Experimental results

- LaPtSi (I41md, LaPtSi type, for Pt-Si): bond length (measured) 2.41 Å
- Cu(H2O)4TiF6(NH4F) (P4/n, shortest of three inequivalent Ti-F distances, for Ti-F): bond length (measured) 1.838 Å
- Sc7Cl12 (shorter of two distances in Sc6Cl12 cluster, for Sc-Sc): bond length (measured) 3.204 Å
- As (metallic, for As-As): bond length (measured) 2.52 Å
- PbCuAsO4 (P-1, for Cu-O): bond length (measured) 1.848 Å
- Ag (Fm-3m, fcc, for Ag-Ag): bond length (measured) 2.883 Å
- Hg (R-3m, α-Hg, for Hg-Hg): bond length (measured) 2.99 Å
- LiF (Fm-3m, NaCl type, for Li-F): bond length (measured) 2.01 Å
- BaI2 (PbCl2 type, mean over 9 neighbours, for Ba-I): bond length (measured) 3.67 Å
- Tb80Ga20 (amorphous, asymmetric line shape analysis, for Tb-Tb, 200 K): bond length (measured) 3.55 Å
- SrCl2 (CaF2 type, for Sr-Cl): bond length (measured) 3.021 Å
- Gd (to 6 neighbours in same close-packed layer, for Gd-Gd, 298 K): bond length (measured) 3.634 Å
- BaTiO3 (tetragonal perovskite, shortest four of twelve, for Ba-O, 298 K): bond length (measured) 2.8 Å
- TaSe3 (P21/m, TaSe3 type, monoclinic, shortest Se-Se distance, SeV-SeVI, for Se-Se): bond length (measured) 2.58 Å
- GeAs2 (Pbam, orthorhombic GeAs2 type, within As zigzag chains, for As-As): bond length (measured) 2.5 Å
- UAsS (P4/nmm, PbFCl type, for As-As): bond length (measured) 2.742 Å
- UAl2Cu (I4/mmm, TiAl3 type, for Cu-Al): bond length (measured) 2.913 Å
- Ba2YCu3O7 (Pmmm, powder, orthorhombic, Cu(1)-O(1), shortest Cu-O bond, for Cu-O): bond length (measured) 1.846 Å
- TiO2 (Pbca, brookite, second of 6 unequal bonds, for Ti-O): bond length (measured) 1.92 Å
- La(Fe0.88Al0.12)13 (average Fe-Fe distance, for Fe-Fe): bond length (measured) 2.544 Å
- IrP2 (P21/c, arsenopyrite type, short metal-metal bond, for Ir-Ir, 298 K): bond length (measured) 2.75 Å
- KFeS2 (C2/c, for Fe-Fe): bond length (measured) 2.7 Å
- V2O5 (mean metal-ligand distance, 5-coordinate, for V-O): bond length (measured) 1.83 Å
- AgNpO2(SeO3) (β, Se(1) site, for Se-O): bond length (measured) 1.721 Å
- SrCu2Si2 (I4/mmm, ThCr2Si2 type, for Si-Si): bond length (measured) 2.42 Å
- Mg2.11Al0.31Fe0.53Ti0.05Sb0.01BO5 (Pbam, ludwigite, for B-O): bond length (measured) 1.388 Å
- DyS (Fm-3m, NaCl type (B1), for Dy-S): bond length (measured) 2.75 Å
- Se (α, for Se-Se): bond length (measured) 2.374 Å
- Na8Al6Si6O24Cl2 (sodalite, for Na-Cl): bond length (measured) 2.734 Å
- P4N4Cl8 (P42/n, T form, tetragonal, cyclic tetramer, molecular crystal, for P-N): bond length (measured) 1.559 Å
- La2NiO4 (K2NiF4 type, in-plane distance within NiO2 sheets, for Ni-O, in the basal plane): bond length (measured) 1.94 Å
- MoF3 (for Mo-F): bond length (measured) 2.04 Å